Laboratory data

## Ga0.85Mn0.15As (film, annealed epitaxial film, 70-200 nm thick)
Experimental results
Curie temperature: 150 K

## NdOs4P12 (filled skutterudite)
Experimental results
Curie temperature: 1.1 K

## TlCrSe2 (powder)
Experimental results
Curie temperature: 140 K

## IrMnSb (F-43m, C1_b half-Heusler)
Experimental results
Curie temperature: 290 K

## Mn2VAl (Heusler)
Experimental results
Curie temperature: 760 K

## Eu4P2S
Experimental results
Curie temperature: 24 K

## Fe2O3 (powder, γ, spinel)
Experimental results
Curie temperature: 948 K

## Co0.8Fe1.2P (approximate)
Experimental results
Curie temperature: 453 K

## Nd (fcc)
Experimental results
Curie temperature: 29 K

## UGe2 (ZrSi2 type)
Experimental results
Curie temperature: 52 K

## GdCr6Al6 (I4/mmm, ThMn12 type)
Experimental results
Curie temperature: 170 K

## La0.6Ca0.31Ce0.09MnO3
Experimental results
Curie temperature: 221 K

## GdOs4P12 (Im-3, filled skutterudite)
Experimental results
Curie temperature: 5 K

## Ti0.98Fe0.02O2 (film, dilute doped film, impurity phases not excluded)
Experimental results
Curie temperature: 300 K

## La1.2SrCa0.8Mn2O7 (I4/mmm, ceramic, Sr3Ti2O7 type, from magnetisation at 0.1 T)
Experimental results
Curie temperature: 71 K

## (Fe0.65Ni0.35)75P16B6Al3 (amorphous)
Experimental results
Curie temperature: 576 K

## La0.56Ce0.14Sr0.3MnO3
Experimental results
Curie temperature: 357 K

## Pb2MnReO6 (Mn2+ Re6+ compound)
Experimental results
Curie temperature: 123 K

## TiBe1.84Cu0.16
Experimental results
Curie temperature: 4.7 K

## BaFeO3
Experimental results
Curie temperature: 180 K

## BaFe15.86Co2.14O24.86F2.14 (W-type hexaferrite)
Experimental results
Curie temperature: 701 K

## Fe65Al30B5 (Fm-3m, D0_3)
Experimental results
Curie temperature: 620 K

## Ti2FeRh5B2 (P4/mbm, approximate)
Experimental results
Curie temperature: 208 K

## Ni50.1Mn28.5Ga21.4 (polycrystal, melt-spun fibre, ordering heat-treated)
Experimental results
Curie temperature: 368 K

## UNi0.8Fe0.2AlH2 (P-62m, powder, ZrNiAl type, H content approximate; partly decomposed sample)
Experimental results
Curie temperature: 98 K

## La0.8Ca0.2MnO3 (bulk material)
Experimental results
Curie temperature: 190 K

## Au4V (I4/m, Ni4Mo type)
Experimental results
Curie temperature: 55 K

## TmIr2 (Fd-3m, cubic Laves)
Experimental results
Curie temperature: 1 K

## Co2FeAl
Experimental results
Curie temperature: 1170 K

## Ni3(Cr(CN)6)2(H2O)15 (polycrystal, approximate)
Experimental results
Curie temperature: 56 K

## Tb2Co7B3 (P6/mmm)
Experimental results
Curie temperature: 350 K

## Ga0.8703Mn0.1297As (film, zincblende, 10 nm film on GaAs(001) annealed at 160 C, nominal Mn content from XRD, effective Mn 8.6%)
Experimental results
Curie temperature: 180 K